- LiCaAlF6 (P-31c, lightly Cr-doped): unit cell (lab-measured) a = 5.007 Å, c = 9.641 Å
- Pb2Bi2S5 (cosalite, mineral with some Cu and Ag substitution): unit cell (lab-measured) a = 19.13 Å, b = 23.87 Å, c = 4.06 Å
- MgV2O4 (Fd-3m, spinel): unit cell (lab-measured) a = 8.405 Å
- Fe2B (I-42m, tetragonal): unit cell (lab-measured) a = 5.099 Å, c = 4.24 Å
- CaSO4(H2O)2 (gypsum, 298 K): unit cell (lab-measured) a = 5.68 Å, b = 15.18 Å, c = 6.29 Å
- TaS2 (6R, 12-layer superstructure cell, 298 K): unit cell (lab-measured) a = 3.335 Å, c = 71.24 Å
- SiO2 (P42/mnm, stishovite, 298 K): unit cell (lab-measured) a = 4.18 Å, c = 2.66 Å
- Mg7Si8O22(OH)2 (anthophyllite, 298 K): unit cell (lab-measured) a = 18.61 Å, b = 18.01 Å, c = 5.24 Å
- AlB2 (P6/mmm, AlB2 type): unit cell (lab-measured) a = 3.01 Å, c = 3.26 Å
- PrPt2 (Fd-3m, C15 Cu2Mg type): unit cell (lab-measured) a = 7.709 Å
- NO (monoclinic, N2O2 dimers, 98 K): unit cell (lab-measured) a = 6.68 Å, b = 3.96 Å, c = 6.55 Å
- RaF2 (Fm-3m, fluorite type): unit cell (lab-measured) a = 6.37 Å
- CsPbBr3 (orthorhombic): unit cell (lab-measured) a = 8.244 Å, b = 11.735 Å, c = 8.198 Å
- BaNH (Fm-3m, rock salt): unit cell (lab-measured) a = 5.85 Å
- BaMg(CO3)2 (norsethite): unit cell (lab-measured) c = 16.77 Å
- PbUO4: unit cell (lab-measured) a = 5.536 Å, b = 7.968 Å, c = 8.212 Å
- Ag2.3CsMo9Se11: unit cell (lab-measured) c = 11.95 Å
- CrI3 (hexagonal, CrCl3 type): unit cell (lab-measured) a = 6.86 Å, c = 19.88 Å
- Li3Sb (P63/mmc, α, Na3As type, high-temperature phase, above 923 K): unit cell (lab-measured) a = 4.71 Å, c = 8.326 Å
- NH4Br (Fm-3m, rock salt, above 411 K): unit cell (lab-measured) a = 6.91 Å
- CsTi2Cl7: unit cell (lab-measured) a = 7.008 Å, b = 6.226 Å, c = 12 Å
- LiCuCrF6 (P42/mnm, rutile): unit cell (lab-measured) a = 4.616 Å, c = 3.057 Å
- Mg (P63/mmc, hcp, along c): unit cell (lab-measured) c = 5.2 Å
- FeCO3: unit cell (lab-measured) a = 4.68 Å, c = 15.36 Å